Measured properties

composition & method & heat capacity [J/(mol K)] \\
\hline
Ag (298 K) & experiment & 25.36 \\
AlF3 (308 K) & experiment & 80.4 \\
MgF2 (P42/mnm, sellaite, 298 K) & experiment & 61.59 \\
Ba (298 K) & experiment & 26.3 \\
PbMoO4 (tetragonal) & experiment & 119 \\
NbC0.83 (ordered, ordered carbon vacancies, 300 K) & experiment & 34.49 \\
Tb2O3 (298.15 K) & experiment & 115.1 \\
V3Si (polycrystal, about 99% pure, 1% V5Si3, 298.15 K) & experiment & 91.38 \\
Ni (polycrystal, commercial purity, 99.6% Ni) & experiment & 26.8 \\
Cr (298 K) & experiment & 23.43 \\
SiO2 (cristobalite, 298.15 K) & experiment & 45.15 \\
Be (α) & experiment & 16.4 \\
W (bcc, 293 K) & experiment & 24.27 \\
Pt (290 to 365 K) & experiment & 25.83 \\
SiO2 (300 K) & experiment & 47.1 \\
ZrO2 (298 K) & experiment & 56.21 \\
S (S8, 298 K) & experiment & 22.8 \\
Cu (polycrystal, annealed, 99.9% plus purity, 273 to 373 K) & experiment & 24.5 \\
Cr2N (P63/mmc, hexagonal, Fe2N type) & experiment & 74.4 \\
Mg (273 to 373 K) & experiment & 25.13 \\
Nb (bcc) & experiment & 25.1 \\
Pd (Fm-3m, fcc, 293 K) & experiment & 26.3 \\
BN (300 K) & experiment & 20.2 \\
CaSiO3 (P1, β, wollastonite-1A, 298.15 K) & experiment & 85.27 \\
Rb (273 K) & experiment & 29.6 \\
Pb (mean over 0-100 C, 273 to 373 K) & experiment & 26.89 \\
Y (hexagonal) & experiment & 25.8 \\
PbO (red, 298 K) & experiment & 45.8 \\
Al (Fm-3m, fcc) & experiment & 24 \\
Na (298.15 K) & experiment & 28.18 \\
Fe0.65Ni0.35 (Fm-3m, fcc, 298 K) & experiment & 29 \\
Cr2O3 (R-3c, corundum structure, 300 K) & experiment & 117.6 \\